Experimental results

When SrO (240 K) is measured, the elastic constant C12 is 42.5 GPa.
When C (Fd-3m, diamond, 13C isotope (99.2%)) is measured, the elastic constant C12 is 124.8 GPa.
Researchers measured KNbO3 (orthorhombic, constant electric field, 298 K) and found that its elastic constant C12 is 102 GPa.
When H2O (hexagonal ice, 257 K) is measured, the elastic constant C12 is 6.3 GPa.
When Pb (Fm-3m, fcc, 300 K) is measured, the elastic constant C12 is 42.29 GPa.
Researchers measured ZnSe (cubic) and found that its elastic constant C12 is 50.7 GPa.
When Y2O3 (cubic, 298 K) is measured, the elastic constant C12 is 101 GPa.
When GaP (293 K) is measured, the elastic constant C12 is 63 GPa.
When LiAlSi2O6 (spodumene, 298 K) is measured, the elastic constant C12 is 88 GPa.
Researchers measured Mg (hexagonal, adiabatic, 298 K) and found that its elastic constant C12 is 25.6 GPa.
When Ta is measured, the elastic constant C12 is 157 GPa.
When CsBr (220 K) is measured, the elastic constant C12 is 8.66 GPa.
When AgCl (160 K) is measured, the elastic constant C12 is 38.52 GPa.
When Ge (Fd-3m, diamond) is measured, the elastic constant C12 is 47.9 GPa.
When HfN (cubic) is measured, the elastic constant C12 is 119 GPa.
Researchers measured InP (F-43m, zincblende) and found that its elastic constant C12 is 58 GPa.
Researchers measured Mg2Si (adiabatic, 298 K) and found that its elastic constant C12 is 22 GPa.
Researchers measured CsI (adiabatic, 298 K) and found that its elastic constant C12 is 6.7 GPa.
When GaSb (cubic) is measured, the elastic constant C12 is 40.23 GPa.
When SiC (hexagonal) is measured, the elastic constant C12 is 98 GPa.
When CoSi2 (298 K) is measured, the elastic constant C12 is 138 GPa.
When Kr (Fm-3m, fcc, 10 K) is measured, the elastic constant C12 is 2.84 GPa.
When Be is measured, the elastic constant C12 is 24 GPa.
Researchers measured MgAl2O4 (Fd-3m, spinel, adiabatic, synthetic crystal, 298 K) and found that its elastic constant C12 is 154.91 GPa.
Researchers measured Ar (solid, 82.3 K) and found that its elastic constant C12 is 1.56 GPa.
When Al2O3 (R-3c, corundum, 1200 K) is measured, the elastic constant C12 is 160.7 GPa.
When Ru (P63/mmc, hcp, 923 K) is measured, the elastic constant C12 is 188 GPa.
When CaF2 (Fm-3m, fluorspar, 298 K) is measured, the elastic constant C12 is 46.6 GPa.
When Cr (Im-3m, bcc, 300 K) is measured, the elastic constant C12 is 70.2 GPa.
When InSb is measured, the elastic constant C12 is 35.31 GPa.
When Ir (300 K) is measured, the elastic constant C12 is 242 GPa.
Researchers measured InSb and found that its elastic constant C12 is 38 GPa.